Measured properties

CoCl2 | measured | melting point 989 K
ClF3 (solid, triple point) | measured | melting point 196.84 K
SrB4O7 | measured | melting point 1270 K
As4S4 (incongruent) | measured | melting point 569 K
TaF5 | measured | melting point 368 K
MnSi1.7 | measured | melting point 1425 K
Ce (SOL-D) | measured | melting point 1071 K
La (SOL-C) | measured | melting point 1193 K
ZnSe (F-43m, zincblende) | measured | melting point 1793 K
Tc | measured | melting point 2470 K
MoCl4 | measured | melting point 600 K
NaNO3 | measured | melting point 580.15 K
RbF (cubic) | measured | melting point 1050 K
CsI (undoped) | measured | melting point 894 K
Cd (hex) | measured | melting point 594 K
GaSb (zincblende) | measured | melting point 973 K